Experimental results

- TiO2 (film, approximate, after annealing at 250 C in air, with Pt): Schottky barrier for electrons (measured) 0.9 eV
- Si ((110) face, n-type, (110) silicide, 7-fold coordinated interface, with NiSi2): Schottky barrier for electrons (measured) 0.65 eV
- PbO (n-type, with Ag, 300 K): Schottky barrier for electrons (measured) 0.95 eV
- Al0.25Ga0.75As (film, epitaxial Al, slightly curved Schottky-Mott plot, DX centres present, with Al, 300 K): Schottky barrier for electrons (measured) 1.02 eV
- Si (n-type, with Ag, 300 K): Schottky barrier for electrons (measured) 0.69 eV
- CdS (n-type, vacuum-cleaved surface, with Au): Schottky barrier for electrons (measured) 0.78 eV
- SiC (P63mc, (0001) face, 4H, annealed at 500 C, with Ti0.58W0.42): Schottky barrier for electrons (measured) 1.19 eV
- CdP2 (2e+16 carriers per cm³, n-type, metal deposited in vacuum, cleaved surface, with Te): Schottky barrier for electrons (measured) 1.2 eV
- SrTiO3 (Nb-doped, 0.01 wt%, with SrRuO3, 298 K): Schottky barrier for electrons (measured) 1.47 eV
- Si ((111) face, epitaxial type B, 8-fold interface, with CoSi2): Schottky barrier for electrons (measured) 0.67 eV
- Si (n-type, with Au): Schottky barrier for electrons (measured) 0.73 eV
- SiC (F-43m, film, (100) face, 3C, unintentionally doped n-type, with Au): Schottky barrier for electrons (measured) 1.11 eV
- GaAs (n-type, CE surface, with Pt, 300 K): Schottky barrier for electrons (measured) 0.93 eV
- Al0.48In0.52As (2.6e+16 carriers per cm³, n-type, Ti/Pt/Au contact stack, with Ti): Schottky barrier for electrons (measured) 0.685 eV
- GaAs ((100) face, n-type, chemically etched surface, with W, 300 K): Schottky barrier for electrons (measured) 0.73 eV
- GaAs (after RTA, ideality factor 1.12, with TiSi2.9): Schottky barrier for electrons (measured) 0.75 eV
- SiC (P63mc, film, 4H, 18 nm Ni/Ti contact, before irradiation, 298 K): Schottky barrier for electrons (measured) 1.21 eV
- SiO2 (amorphous, film, zero oxide field, with Au): Schottky barrier for electrons (measured) 4.1 eV
- CdS (film, with Au): Schottky barrier for electrons (measured) 0.83 eV
- Si (n-type, typical value, with Ni): Schottky barrier for electrons (measured) 0.61 eV
- SiC (film, 4H, n-type epilayer grown at C/Si = 1, ideality factor 1.004, with Ni, 298 K): Schottky barrier for electrons (measured) 1.631 eV
- CdTe (vacuum-cleaved surface, with Al, 298 K): Schottky barrier for electrons (measured) 0.76 eV
- CdS (thick Au film on UHV-cleaved (10-10) surface, with Au): Schottky barrier for electrons (measured) 0.78 eV
- ZnO (film, MBE film on sapphire, with Pd): Schottky barrier for electrons (measured) 0.701 eV